Going from Ba3GeTeS4 to K2BaSnS4, the band gap rises from 2.5 eV to 3.09 eV.